PtSc is metallic, so its forbidden gap is 0 eV.

ScRh2 is a metal (E_g = 0 eV).